Laboratory data

KInSi1.32Sn0.68Se6 by measurement -> unit cell a = 10.197 Å, b = 9.699 Å, c = 12.499 Å
MgCO3(H2O)5 (lansfordite, monoclinic) by measurement -> unit cell a = 12.48 Å, c = 7.34 Å